Measured properties

formula, source, optical gap [eV]
"ZnO (film, 5 at% F-doped, SILAR-grown)", measured, 3.24
"Fe2O3 (film, hematite, indirect, spray pyrolysis film, from IPCE edge near 620 nm, photocurrent action spectrum edge)", measured, 2.0
"GeTe (amorphous, Tauc extrapolation, optical absorption, 298 K)", measured, 0.7
"Zn2In2O5 (film, polycrystalline transparent conducting film, sputtered at 350 C)", measured, 2.9
"WSe2 (monolayer, A exciton energy, spectroscopic ellipsometry)", measured, 1.72
"TiO2 (film, N-S co-doped sol-gel, iron-oxide contaminated, on passivated stainless steel, diffuse reflectance)", measured, 2.97
"Se (amorphous, absorption energy)", measured, 2.2
"K0.5Bi0.5TiO3 (ceramic, direct, (αhν)^2 plot, UV-visible Tauc plot)", measured, 3.01
"CuInSe2 (film, absorption edge; film contains small amounts of In-Se secondary phases, optical absorption, 298 K)", measured, 1.06
"La0.8Ca0.2Cr0.78Co0.1Cu0.12O3 (direct, (αhν)^2 plot, UV-vis absorption)", measured, 1.86
"SiC (R3m, 21R, exciton energy gap, exciton binding energy not added, 4.2 K)", measured, 2.85
"As40Se60Ge5 (amorphous, photon energy where absorption coefficient is about 8 cm-1, optical transmission, 298 K)", measured, 1.55
"Cu2ZnSnS1.04Se2.96 (film, kesterite, nominal formula, Cu-poor film, S/(S+Se) from EDS, external quantum efficiency)", measured, 1.1
"BN (amorphous, film, approximate, Macfarlane-Roberts analysis, 0.6 um film deposited at 800 C from B2H6 and NH3, UV absorption edge)", measured, 3.8
"WO3 (film, monoclinic, hydrothermal nanorod film, rods about 250 nm diameter, UV-vis Tauc plot)", measured, 2.82
NaBr (band gap or two-photon absorption threshold), measured, 7.7
"In2O3 (film, 5.2e+20 carriers per cm³, Mo-doped, sputtered film)", measured, 4.3
"CdS (film, spray pyrolysis at 400 °C, as-grown)", measured, 2.42
"ZnO (P63mc, film, wurtzite, doped with 0.87 at.% V, sputtered at 500 C, transmittance and reflectance)", measured, 3.44
"HgGa2S4 (edge interpreted as indirect, 300 K)", measured, 2.79
"ZnFe2O4 (Fd-3m, powder, spinel, calcined at 1000 °C, UV-Vis diffuse reflectance)", measured, 1.9
"CdS (film, cubic (zincblende), chemical bath deposited on glass, annealed in N2 at 250 C, optical transmission and reflection, 298 K)", measured, 2.38
"ZnO (film, Al-doped, sputtered from ZnO + 1 wt% Al2O3 target, 0.1% F2 in gas, Tauc plot)", measured, 3.62
"ZnSe (film, polycrystalline, RF sputtered at 100 W, optical absorption and ellipsometry)", measured, 2.61